Values from experiment

Task: give the experimental result for Cl2 (solid, intramolecular bond in the solid, for Cl-Cl, 100 K).
Answer: bond length 2 Å

Task: give the experimental result for ZnO (microwire, single bond along threefold axis, for Zn-O, along c).
Answer: bond length 2 Å

Q: What bond length has been measured for SnS (Cmcm, powder, β, TlI type (B33), for Sn-S, 905 K)?
A: 2.6 Å.

Task: give the experimental result for VF2 (rutile type, the other two bonds of the octahedron, for V-F).
Answer: bond length 2.1 Å

Q: What bond length has been measured for NiTe2 (CdX2 type, for Ni-Te)?
A: 2.6 Å.

Q: What bond length has been measured for Pt (Fm-3m, fcc, for Pt-Pt)?
A: 2.8 Å.

Q: What bond length has been measured for PdPS (Pbcn, PdPS type, orthorhombic, for P-S)?
A: 2.1 Å.

Q: What bond length has been measured for NbI4 (Cmc21, α, within paired Nb atoms along chain, for Nb-Nb)?
A: 3.3 Å.

Q: What bond length has been measured for KH2PO4 (Fdd2, orthorhombic ferroelectric, shortest of four K-O distances, for K-O, 77 K)?
A: 2.8 Å.

Q: What bond length has been measured for CrBr2 (four short bonds of distorted octahedron, for Cr-Br)?
A: 2.5 Å.

Task: give the experimental result for Sn (tetrahedrally coordinated structure, for Sn-Sn).
Answer: bond length 2.8 Å

Task: give the experimental result for HgI2 (yellow, for Hg-I).
Answer: bond length 2.6 Å

Q: What bond length has been measured for KNiCl3 (for Ni-Cl)?
A: 2.4 Å.

Q: What bond length has been measured for ZrSe2 (for Zr-Se)?
A: 2.7 Å.

Task: give the experimental result for Zr3Al (Pm-3m, L1_2, for Zr-Al).
Answer: bond length 3.1 Å

Q: What bond length has been measured for K2S2O7 (mean of 9 K-O, for K-O)?
A: 2.9 Å.

Task: give the experimental result for CoSi2 (film, co-deposited on SiGe, annealed at 600 C, for Co-Si, 298 K).
Answer: bond length 2.3 Å

Q: What bond length has been measured for KRh(NO2)4(NH3)2 (P-1, cis, triclinic, N of nitro ligand, for Rh-N)?
A: 2 Å.

Q: What bond length has been measured for CuBr2 (equatorial, elongated octahedron, for Cu-Br)?
A: 2.4 Å.

Q: What bond length has been measured for Cd(Hg2)2Hg3O4(CrO4)2 (P-1, Hg1-O4, mercuric site, for Hg-O)?
A: 2 Å.

Task: give the experimental result for Tb (P63/mmc, α, hcp (Mg type), mean over the 12 near neighbours, for Tb-Tb, 298 K).
Answer: bond length 3.6 Å

Task: give the experimental result for RbMnF4(H2O) (Mn to water oxygen, for Mn-O, 1.5 K).
Answer: bond length 2.1 Å

Task: give the experimental result for Ce3Ni6Si2 (ordered Ca3Ag8 type, for Ce-Ni).
Answer: bond length 2.9 Å

Q: What bond length has been measured for Cd0.74Zn1.76Fe(P2O7)2 (C2221, mean of six, Zn3 site, for Zn-O)?
A: 2.1 Å.